Values from experiment

## DyGaO3 (orthorhombic perovskite-like)
Lab-measured results
unit cell: a = 5.282 Å, b = 5.534 Å, c = 7.556 Å

## NaGa(NH2)4 (monoclinic)
Lab-measured results
unit cell: a = 7.423 Å, b = 6.107 Å, c = 12.85 Å